Laboratory data

composition	heat capacity (experimental) [J/(mol K)]
LiF	40.16
SiC (273 K)	23.4